[measured] PbTiO3 (film, polycrystalline thin film, approximate value): piezoelectric coefficient d33 = 50 pC/N
[measured] Na0.395K0.07Bi0.465Ba0.07TiO3 (ceramic, low field): piezoelectric coefficient d33 = 135 pC/N
[measured] PbZr0.52Ti0.48O3 (ceramic, tetragonal perovskite, poled, doped with 1% Nb2O5): piezoelectric coefficient d33 = 295 pC/N
[measured] Bi0.1Pb0.9Yb0.1Ti0.9O3 (ceramic): piezoelectric coefficient d33 = 18 pC/N
[measured] K0.5Na0.5NbO3 (ceramic, hot pressed, above 99% dense): piezoelectric coefficient d33 = 160 pC/N
[measured] BaTiO3 (ceramic, tetragonal perovskite, poled): piezoelectric coefficient d33 = 190 pC/N
[measured] MoSSe (monolayer, Janus monolayer, approximate, effective out-of-plane, along c): piezoelectric coefficient d33 = 0.1 pC/N
[measured] Na0.4418Bi0.4418Ba0.0564Sr0.06TiO3 (ceramic, perovskite, poled ceramic, 298 K): piezoelectric coefficient d33 = 180 pC/N
[measured] (Bi0.5Na0.5TiO3)0.865(BaTiO3)0.06(Bi0.5Li0.5TiO3)0.075: piezoelectric coefficient d33 = 208 pC/N
[measured] K0.5Na0.5NbO3 (ceramic, hot-pressed): piezoelectric coefficient d33 = 127 pC/N
[measured] Bi0.5Na0.5TiO3 (ceramic): piezoelectric coefficient d33 = 74 pC/N
[measured] Bi0.7Ba0.3Fe0.7Ti0.3O3 (ceramic, doped with 1.0 mol% Mn): piezoelectric coefficient d33 = 177 pC/N
[measured] Ba2TiSi2O8 (fresnoite, tetragonal): piezoelectric coefficient d33 = 12 pC/N
[measured] PbZr0.53Ti0.47O3 (film, oriented film on substrate, along [111]): piezoelectric coefficient d33 = 180 pC/N
[measured] BiFeO3 (film, approximate, thin film): piezoelectric coefficient d33 = 60 pC/N
[measured] Bi0.48Na0.44K0.04Ba0.04TiO3: piezoelectric coefficient d33 = 135 pC/N
[measured] (Ba0.99Ca0.01)(Zr0.02Ti0.98)O3 (ceramic, Ga2O3-doped): piezoelectric coefficient d33 = 440 pC/N
[measured] Na0.465Bi0.465Ba0.07TiO3 (ceramic, poled, maximum over DC poling field): piezoelectric coefficient d33 = 140 pC/N
[measured] Ba0.98Ca0.02Zr0.02Ti0.98O3 (orthorhombic-tetragonal coexistence, with 0.3 mol% MnO2 added): piezoelectric coefficient d33 = 308 pC/N
[measured] PbMg0.2333Nb0.4667Ti0.3O3 (commercial PMN-30PT, SICCAS, [001]-oriented, along [001]): piezoelectric coefficient d33 = 2000 pC/N
[measured] Al0.57Sc0.43N (film, wurtzite, approximate value): piezoelectric coefficient d33 = 27 pC/N
[measured] K0.46Na0.46Li0.05Ag0.03Nb0.95Ta0.05O3 (ceramic, perovskite, poled ceramic, 298 K): piezoelectric coefficient d33 = 252 pC/N
[measured] La2Ti2O7 (ceramic, perovskite layer): piezoelectric coefficient d33 = 2.6 pC/N
[measured] Na0.506K0.44Li0.0594Nb0.95Sb0.05O3 (ceramic): piezoelectric coefficient d33 = 243 pC/N
[measured] SbSI (ceramic, hot-pressed): piezoelectric coefficient d33 = 40 pC/N
[measured] K0.8Na0.2NbO3 (orthorhombic): piezoelectric coefficient d33 = 145 pC/N
[measured] (K0.48Na0.52NbO3)0.961(BiGaO3)0.004(Bi0.5Na0.5ZrO3)0.035 (ceramic, R-O-T phase coexistence, 298 K): piezoelectric coefficient d33 = 312 pC/N
[measured] LiIO3 (α): piezoelectric coefficient d33 = 48.5 pC/N
[measured] Na0.423Bi0.423Ba0.054Sr0.1TiO3 (ceramic): piezoelectric coefficient d33 = 82 pC/N
[measured] Bi0.86Sm0.14FeO3 (film, approximate, thin film at phase boundary): piezoelectric coefficient d33 = 100 pC/N
[measured] Pb0.9Ca0.1TiO3 (film, sol-gel film on Si substrate, poled, substrate-clamped): piezoelectric coefficient d33 = 57 pC/N
[measured] Pb(Zr0.3478Ti0.3922Ni0.052Zn0.0347Nb0.1733)O3 (ceramic, tetragonal perovskite, poled, 130 nm grains, 99% dense, 298 K): piezoelectric coefficient d33 = 65 pC/N